Reported measurements

| compound | magnetic order, experimental |
|---|---|
| Fe0.9Rh0.1 (α) | ferromagnetic |
| ScMn6Ge6 | antiferromagnetic |
| NiMnSb (cubic) | ferromagnetic |
| (Bi0.9La0.1)2NiMnO6 (film, double perovskite) | ferromagnetic |
| Rb2MnCl4 (I4/mmm, K2NiF4 type, moments along [001]) | antiferromagnetic |
| PrNi2Si2 | antiferromagnetic |
| Mn6N5 | antiferromagnetic |
| NdFe4As12 | ferromagnetic |
| TbN (NaCl type) | ferromagnetic |
| MnSb (hexagonal) | ferromagnetic |
| HoMo6S8 (Chevrel phase, rhombohedral) | ferromagnetic |
| GdNi2P2 | antiferromagnetic |
| Nd (P63/mmc, dhcp (ABAC)) | antiferromagnetic |
| MnTe | antiferromagnetic |
| GdPtBi (half-Heusler) | antiferromagnetic |
| Eu2TiO4 | ferromagnetic |
| Co (P63/mmc, hexagonal close-packed (ε)) | ferromagnetic |
| YbNi3Al9 | antiferromagnetic |
| La2CuO4 (orthorhombic, slightly oxygen deficient, prepared in air at 1100 C) | antiferromagnetic |
| EuMnO3 (with weak parasitic ferromagnetism) | antiferromagnetic |
| GdB2C2 (tetragonal) | antiferromagnetic |
| GdScSb (P4/nmm, CeFeSi type) | antiferromagnetic |
| FeTe (tetragonal, between PbO (B10) and Cu2Sb (C38) types, nominal formula, actual composition near FeTe0.9) | antiferromagnetic |
| Fe7S8 (monoclinic 4c-pyrrhotite) | ferrimagnetic |
| Co2TiSn (Fm-3m, L2_1 Heusler) | ferromagnetic |
| GdNi (CrB type) | ferromagnetic |
| FeBr2 (P-3m1, CdI2 type, metamagnetic) | antiferromagnetic |
| Er (conical ferromagnetic spiral) | ferromagnetic |
| PuAs (Fm-3m, NaCl type) | ferromagnetic |
| Cr5S6 (ordered NiAs type, below 158 K; ferrimagnetic above) | antiferromagnetic |
| ErTiO3 (Pnma, perovskite, Er Fz antiparallel to Ti Fz) | ferrimagnetic |
| Ca2AlMnO5 (Ima2, brownmillerite, C-type) | antiferromagnetic |